Measured properties

formula	Schottky barrier for electrons (experimental) [eV]
GaAs ((100) face, n-type, with Mg)	0.62
Si (n-type, approximate typical value, thin silicide layer forms at interface, with Ti)	0.6